Experimental results

According to lab measurements, CeCu2Si2 (zero field, crystal #2, coincides with magnetic ordering) has a superconducting temperature of 0.68 K.
In the laboratory, Bi2Sr2CaCu2O8 (ceramic, 2212, nominal composition, oxygen content not determined) shows a superconducting temperature of 92 K.
According to lab measurements, Ru0.1Zr0.9 (P63/mmc, A3) has a superconducting temperature of 5.7 K.
In the laboratory, Cu2.1Mo6S8 (film, sputtered film) shows a superconducting temperature of 9.8 K.
In the laboratory, B2LuOs3 (P6/mmm, hP6 (CaCu5 type)) shows a superconducting temperature of 4.62 K.
In the laboratory, Nb0.85Zr0.15 (bcc, approximate, near bcc phase boundary) shows a superconducting temperature of 11 K.
According to lab measurements, Mo48Ru32B20 (amorphous, liquid-quenched) has a superconducting temperature of 5.78 K.
In the laboratory, Mo21Re21Ru27Pd13Pt18C25 (fcc) shows a superconducting temperature of 1.87 K.